Experimental results

composition & method & melting point [K] \\
\hline
Te (β) & experiment & 723 \\
HgTe (maximum melting point, under 1.25 MPa Hg vapour) & experiment & 943 \\
Mg2P2O7 (congruent) & experiment & 1655 \\
Bi2S3 (congruent) & experiment & 1033 \\
ZnO (P63mc, wurtzite) & experiment & 2242 \\
Ne (solid, melting or triple point) & experiment & 24.6 \\
Rn (Fm-3m, fcc) & experiment & 202.2 \\
HgTe & experiment & 946.15 \\
GaTe (layered) & experiment & 1097 \\
Mn & experiment & 1530 \\
BaZrO3 (approximate) & experiment & 2920 \\
Fe (ingot iron) & experiment & 1813 \\